Researchers measured SmCo12B6 (R-3m, SrNi12B6 type) and found that its magnetic order is ferromagnetic.
When Au2Mn is measured, the magnetic order is antiferromagnetic.
Researchers measured Co2SiO4 and found that its magnetic order is antiferromagnetic.
When PuH2.42 (Fm-3m, fluorite type, cubic β) is measured, the magnetic order is ferromagnetic.